formula	reflectance (experimental) [%]
Fe (at 600 nm)	65
CaF2 (fluorite, visible light)	3
Fe3S4 (Fd-3m, at 580 nm, greigite)	35
Pd11As2Te2 (Fd-3m, at 546 nm, törnroosite, natural mineral, minor Sn, Sb, Pt)	51
Cu (at 10000 nm, polished surface, near-normal incidence)	98
GaSb (at 413.3 nm, calculated from measured dielectric function)	44
Bi4TeS2 (R-3m, at 640 nm, joséite, R2, higher of two polarisations, natural mineral)	62
NaCl (at 420 nm)	4.8